By experiment, one obtains for BaBe(PO4)F (I41/amd, at 589 nm, babefphite, in the basal plane) a refractive index of 1.629.
By experiment, one obtains for (NH4)3Co(NO2)6 a refractive index of 1.742.
By experiment, one obtains for CdS (at 10600 nm, hexagonal 6mm, along c) a refractive index of 2.239.
By experiment, one obtains for NH3OHAl(SO4)2(H2O)12 (at 589 nm) a refractive index of 1.4642.
Measurements on CaS2O3(H2O)6 (at 589 nm, least principal value, 298 K) yield a refractive index of 1.545.
By experiment, one obtains for Al(OH)3 (P21/c, at 589 nm, gibbsite, least principal value) a refractive index of 1.567.
Measurements on As2S3 (amorphous, at 3000 nm) yield a refractive index of 2.41.
Measurements on BeSO4(H2O)4 (at 752.5 nm, in the basal plane) yield a refractive index of 1.4668.
By experiment, one obtains for ZnSe (at 9800 nm, CVD material, 298 K) a refractive index of 2.4077.
By experiment, one obtains for Be2BO3(OH) (at 670 nm, hambergite, greatest principal value) a refractive index of 1.6294.
By experiment, one obtains for Pb10Zn(CrO4)6(SiO4)2F2 (at 589 nm, hemihedrite) a refractive index of 2.32.
By experiment, one obtains for Mg3Si2O5(OH)4 (at 589 nm, antigorite, natural mineral (bastite), middle principal value) a refractive index of 1.57.
By experiment, one obtains for U(UO2)3(PO4)2(OH)6(H2O)2 (Fddd, at 589 nm, metavanmeersscheite, approximate, least principal value) a refractive index of 1.67.
By experiment, one obtains for ZnSe (polycrystal, at 2000 nm) a refractive index of 2.448.
Measurements on InSb (at 10000 nm) yield a refractive index of 3.938.
By experiment, one obtains for LiAl(SiO3)2 (at 589 nm, β, greatest principal value) a refractive index of 1.524.
By experiment, one obtains for CuCl (at 589.3 nm) a refractive index of 1.97.
By experiment, one obtains for KAlSiO4 (at 589 nm, orthorhombic, middle principal value) a refractive index of 1.536.
By experiment, one obtains for AlSb (F-43m, at 750 nm, zincblende, approximate, near band-gap wavelength) a refractive index of 3.7.
Measurements on Sc2Si2O7 (at 589 nm, greatest principal value) yield a refractive index of 1.803.
Measurements on Nd0.1Y0.9Al3(BO3)4 (at 656.3 nm, in the basal plane) yield a refractive index of 1.7728.
By experiment, one obtains for LiNbO3 (at 1064 nm, trigonal, congruent melt, in the basal plane) a refractive index of 2.232.
By experiment, one obtains for Pt(NH3)2(NO2)2Cl2 (isomer with NH3 trans to NH3, greatest principal value) a refractive index of 1.98.
Measurements on NaNdSiO4 (at 589 nm, hexagonal, along c) yield a refractive index of 1.861.
Measurements on CaMgSi2O6 (at 589 nm, diopside, greatest principal value) yield a refractive index of 1.7052.
Measurements on PbS (mean over infrared transmission region) yield a refractive index of 4.2.
Measurements on Al2SiO5 (at 589 nm, kyanite, natural, 0.30% Fe2O3, middle principal value) yield a refractive index of 1.7219.
By experiment, one obtains for Ge (Fd-3m, at 4870 nm, diamond) a refractive index of 4.017.
By experiment, one obtains for K3Li2Nb5O15 (at 632.8 nm, in the basal plane, 303 K) a refractive index of 2.277.
By experiment, one obtains for Na2H2P2O7(H2O)6 (at 589 nm, monoclinic, middle principal value) a refractive index of 1.4645.
Measurements on CaF2 (at 589 nm, fluorite) yield a refractive index of 1.4339.
Measurements on (CeO2)4(SO3)3(H2O)12 (at 589 nm, greatest principal value) yield a refractive index of 1.638.